[lab-measured] TlSrLaCuO5 (1201): superconducting temperature = 40 K
[lab-measured] FeSe (film, surface layer electron-doped by deposited K, optimal doping): superconducting temperature = 46 K
[lab-measured] In: superconducting temperature = 3.415 K
[lab-measured] La2CuO4.09 (diamagnetic onset at 10 mT): superconducting temperature = 44 K
[lab-measured] BaBi0.2O3Pb0.8: superconducting temperature = 13.2 K
[lab-measured] Y0.8Ca0.2Ba2Cu2.85Ni0.15O7 (ceramic): superconducting temperature = 76.1 K
[lab-measured] Nb0.474Zr0.511W0.015 (bcc, quenched; composition converted from wt.% analysis): superconducting temperature = 10.3 K
[lab-measured] Al: superconducting temperature = 1.18 K
[lab-measured] Tl2Ba2Ca2Cu3O10 (Tl-2223, approximate, typical value): superconducting temperature = 125 K
[lab-measured] OsW2: superconducting temperature = 3.81 K
[lab-measured] NbB (orthorhombic): superconducting temperature = 8.25 K
[lab-measured] Ge0.937Te (Fm-3m, NaCl type, approximate value, Ge-deficient): superconducting temperature = 0.3 K
[lab-measured] Rb3C60 (approximate value): superconducting temperature = 28 K
[lab-measured] CaLaBaCu2.85Fe0.15O7: superconducting temperature = 40 K
[lab-measured] Tl2Ba2CaCu2O8 (2-1-2-2, oxygen content nominal): superconducting temperature = 110 K
[lab-measured] Ir (nominal value): superconducting temperature = 0.098 K
[lab-measured] La1.8Sr0.2CuO4 (bulk superconductivity): superconducting temperature = 36 K
[lab-measured] Tl2Ba2CaCu2O8 (Tl 2212): superconducting temperature = 108 K
[lab-measured] HgBa2CuO4: superconducting temperature = 94 K
[lab-measured] Sr2CuO2F2 (Fmmm, maximum Tc, fluorine content 2+δ): superconducting temperature = 46 K
[lab-measured] U (polycrystal, α-U, splat-cooled, mainly alpha phase): superconducting temperature = 1.24 K
[lab-measured] Hg (solid, isotope 204Hg): superconducting temperature = 4.126 K
[lab-measured] UNi2Al3: superconducting temperature = 1 K
[lab-measured] La2.75Ba3.25Cu6O14 (onset, approximate; nominal composition, oxygen excess delta not analysed): superconducting temperature = 55 K